{"formula": "Ar (Fm-3m, fcc)", "source": "experimental", "heat of fusion [kJ/mol]": 1.19}
{"formula": "Ca", "source": "experimental", "heat of fusion [kJ/mol]": 8.54}
{"formula": "SnO2", "source": "experimental", "heat of fusion [kJ/mol]": 47.7}
{"formula": "NaF", "source": "experimental", "heat of fusion [kJ/mol]": 33}
{"formula": "Rb", "source": "experimental", "heat of fusion [kJ/mol]": 2.197}
{"formula": "K2SiO3 (enthalpy term of linear Gibbs energy of fusion)", "source": "experimental", "heat of fusion [kJ/mol]": 50.2}
{"formula": "U", "source": "experimental", "heat of fusion [kJ/mol]": 9.14}
{"formula": "Yb (β)", "source": "experimental", "heat of fusion [kJ/mol]": 7.66}